Laboratory data

GaAs (film, n-type, vapor phase epitaxial, 2.67e13 cm-3 carriers at 300 K, Hall, 77 K) by measurement -> electron mobility 210000 cm²/(V s)